compound, source, piezoelectric coefficient e31 [C/m²]
"K0.8Na0.2NbO3 (orthorhombic, poled along [001]C, multidomain, 298 K)", experimental, -3.4
"CdS (P63mc, wurtzite)", experimental, -0.262
"PbMn0.02Nb0.04Zr0.4512Ti0.4888O3 (film, effective thin-film e31,f; sputtered single-crystal film on MgO)", experimental, -12
"CdSe (hexagonal, class 6mm)", experimental, -0.16
"ZnO (P63mc, wurtzite)", experimental, -0.62
"Pb(Zr0.52Ti0.48)O3 (ceramic, poled, derived from measured d and compliances, 298 K)", experimental, -3.08
"PbMg0.2233Nb0.4467Ti0.33O3 (film, effective thin-film e31,f, single-crystal film on SrTiO3/Si)", experimental, -27
"PbTiO3 (ceramic, tetragonal, lightly doped ceramic, includes extrinsic contributions)", experimental, 0.48
"BiFeO3 (film, rhombohedral, effective thin-film coefficient e31,f, (100) epitaxial film about 300 nm thick on Nb-doped SrTiO3, grown at 600 °C, includes domain-wall contribution)", experimental, -4.3
"BiFeO3 (film, effective thin-film coefficient e31,f, (100) epitaxial film deposited at 600 C)", experimental, -4.3
"AlN (film, sputtered polycrystalline, c-axis textured)", experimental, -0.58
"ZnO (P63mc, wurtzite)", experimental, -0.61
"ZnO (film, effective thin-film coefficient e31,f)", experimental, -0.6
BaTiO3, experimental, -3.88